{"formula": "H2 (solid, protium, 1H2)", "source": "measured", "melting point [K]": 14}
{"formula": "NaNO2", "source": "measured", "melting point [K]": 554}
{"formula": "Y3Al5O12 (YAG)", "source": "measured", "melting point [K]": 2200}
{"formula": "N2O3 (solid)", "source": "measured", "melting point [K]": 173}
{"formula": "H2O (ice Ih, at 1 atm)", "source": "measured", "melting point [K]": 273}
{"formula": "Al2O3 (R-3c, α (sapphire))", "source": "measured", "melting point [K]": 2330}
{"formula": "Tl (β)", "source": "measured", "melting point [K]": 576}
{"formula": "Mg2SiO4 (forsterite)", "source": "measured", "melting point [K]": 2170}